Values from experiment

compound	diffusion prefactor D0 (measured) [cm²/s]
Ta (α, for D, 203 to 393 K)	0.00033
AgCl (for Ag, 403 to 673 K)	6.5
Cd (chemical diffusion, 0-4.0 at.% Hg, for Hg, 429 to 475 K)	2.57
Ge (for Ga, 827 to 1189 K)	140
Fe (polycrystal, δ, for Co, 1701 to 1794 K)	6.38
Mg (P63/mmc, hcp, for Mg, in the basal plane)	1.5
Ni0.8971Mo0.1029 (for Co, 1323 to 1523 K)	6.35
Zr (Im-3m, polycrystal, β, for Mn, 1225 to 1420 K)	0.0056
Si (neutral defect component, equilibrium, for As)	0.066
SiO2 (amorphous, film, arsenosilicate glass source, 0.8 mol %, Ar, for As)	248
Na (polycrystal, bcc, for Na)	0.16
PbSe (1e+18 carriers per cm³, for Se)	2.1e-05
SiO2 (amorphous, silica glass, for H2O, 873 to 1473 K)	1e-06
CdSe (self-diffusion, Se-saturated, for Cd, 1033 to 1212 K)	0.33
CaF2 (Fm-3m, fluorite type, for Ca, 1260 to 1519 K)	5350
Fe (Im-3m, bcc, for Fe)	4.1